Measured properties

By experiment, one obtains for SiC a Debye temperature of 850 °C.